Values from experiment

formula & method & hardness [GPa] \\
\hline
Al2O3 (corundum, abrasive grain material) & experiment & 21 \\
WC (298 K) & experiment & 21 \\